Values from experiment

When Li2Fe2(MoO4)3 (Pnma, shortest Li(2)-O distance, fully Li site, for Li-O) is measured, the bond length is 2.16 Å.
Researchers measured Eu5Pb3 (I4/mcm, W5Si3 type, shortest, Eu(1)-Eu(1), for Eu-Eu) and found that its bond length is 3.11 Å.
When FeCl2 (CdX2 type, for Fe-Cl) is measured, the bond length is 2.483 Å.
When CoSO4(H2O)6 (C2/c, average, for S-O) is measured, the bond length is 1.46 Å.